| compound | cohesive energy [eV per atom], measured |
|---|---|
| ZrN (Fm-3m, NaCl type) | 7.52 |
| Co (P63/mmc, hcp) | 4.386 |